{"formula": "Mo (M3 edge (3p3/2), for Mo)", "source": "measured", "core-level binding energy [eV]": 394}
{"formula": "HgS (red, 4f5/2, ref Au 4f7/2 84.0 eV, for Hg)", "source": "measured", "core-level binding energy [eV]": 104.8}
{"formula": "ZnSe (3p3/2, for Zn)", "source": "measured", "core-level binding energy [eV]": 89}
{"formula": "TaC0.85 (disordered, 1s, for C)", "source": "measured", "core-level binding energy [eV]": 283.05}
{"formula": "Cr(OH)3 (1s, for O)", "source": "measured", "core-level binding energy [eV]": 531.2}
{"formula": "KCl (3p, relative to vacuum level, for K)", "source": "measured", "core-level binding energy [eV]": 22.2}
{"formula": "In2O (3d5/2, for In)", "source": "measured", "core-level binding energy [eV]": 444.3}
{"formula": "AlN (Al 2p, for Al)", "source": "measured", "core-level binding energy [eV]": 74}